Reported measurements

Mg | measured | work function 3.65 eV
Mo (Im-3m, bcc) | measured | work function 4.37 eV